Measured properties

When Ge (substitutional acceptor, 0/-, for Al) is measured, the defect level above the valence band is 11 meV.
Researchers measured SiC (P63mc, 6H, acceptor, k1 site, tentative assignment, for B, 150 to 320 K) and found that its defect level above the valence band is 400 meV.
When Hg0.6Cd0.4Te (acceptor, absorption peak energy, p-type, for Hg vacancy, 8 K) is measured, the defect level above the valence band is 13 meV.
When ZnSe (acceptor, ion-implanted, from donor-acceptor pair emission, for Na) is measured, the defect level above the valence band is 100 meV.
When SiC (P63mc, 4H, acceptor, for Ga) is measured, the defect level above the valence band is 267 meV.
When SiC (3C, shallow acceptor, for Al) is measured, the defect level above the valence band is 260 meV.
When Ge (double acceptor, neutral, substitutional, for Cd) is measured, the defect level above the valence band is 55 meV.
When ZnTe (acceptor, for Na) is measured, the defect level above the valence band is 63 meV.
Researchers measured CdTe (hole trap, Br-compensated semi-insulating, for Cd vacancy-Br on Te site complex) and found that its defect level above the valence band is 135 meV.
Researchers measured GaN (film, 3e+16 carriers per cm³, acceptor, Si codoped, NA 9.0e19, ND 7e19 cm-3, for Mg) and found that its defect level above the valence band is 85 meV.
Researchers measured Ge (double acceptor, first level, for Be) and found that its defect level above the valence band is 25 meV.
Researchers measured InP (F-43m, zincblende, deep acceptor, for Ge) and found that its defect level above the valence band is 210 meV.